- ZnSe (infrared Abbe number (n4-1)/(n4-n10), from indices at 4 and 10 um, not visible): Abbe number (lab-measured) 53.7
- MgAl6O10 (spinel, synthetic): Abbe number (lab-measured) 66
- CaF2: Abbe number (lab-measured) 95
- CaF2 (Fm-3m, fluorite): Abbe number (lab-measured) 95.4
- LiF: Abbe number (lab-measured) 99.8
- NaF (293 K): Abbe number (lab-measured) 85.2
- Ge (infrared Abbe number for 3-5 micron band): Abbe number (lab-measured) 100
- MgO: Abbe number (lab-measured) 53.5
- Ge (infrared, from indices at 3, 4 and 5 um): Abbe number (lab-measured) 101
- Al2O3 (sapphire, in the basal plane): Abbe number (lab-measured) 75.3
- LiF: Abbe number (lab-measured) 99.1
- NaAl(SO4)2(H2O)12 (soda alum): Abbe number (lab-measured) 57.8
- Al2O3 (R-3c, sapphire): Abbe number (lab-measured) 72.2
- NaCl (rock salt, d line, F and C lines, 293 K): Abbe number (lab-measured) 43.2
- CaF2 (Fm-3m, fluorite, d line): Abbe number (lab-measured) 95.36
- SiO2 (amorphous, fused silica): Abbe number (lab-measured) 68.5
- KH2PO4 (tetragonal, along c): Abbe number (lab-measured) 70
- SiO2 (amorphous, synthetic fused silica): Abbe number (lab-measured) 67.7
- KBr: Abbe number (lab-measured) 33.5
- NaCl (for 8-12 um infrared band, not visible): Abbe number (lab-measured) 19
- Al2O3 (sapphire): Abbe number (lab-measured) 72
- Zn(PO3)2 (amorphous, glass, e-line Abbe number): Abbe number (lab-measured) 62
- SiO2 (amorphous, d line (F, C), 293 K): Abbe number (lab-measured) 67.7